compound & method & extinction coefficient \\
\hline
GeSb2Te4 (amorphous, film, at 650 nm) & experiment & 2.1 \\
Al (film, at 578 nm) & experiment & 6.3 \\
CdTe (at 253 nm) & experiment & 2 \\
C (film, at 550 nm, indicative) & experiment & 0.44 \\
Ce (at 578 nm, in vacuum) & experiment & 2.6 \\
Ga (at 633 nm, labelled extraordinary ray) & experiment & 4.5 \\
Al (at 400 nm, 298 K) & experiment & 4.7 \\
Si (at 15150 nm) & experiment & 0.00014 \\
Cu (at 1064 nm) & experiment & 7.4 \\
Cu (film, at 550 nm) & experiment & 2.4 \\
Au (film, at 1611 nm) & experiment & 11 \\